Experimental results

## Ag (Fm-3m, fcc)
Experimental results
heat of fusion: 11.3 kJ/mol